Laboratory data

| formula | melting point [°C], measured |
|---|---|
| ZnO (ceramic, hexagonal, approximate value) | 1975 |
| W (cubic) | 3414 |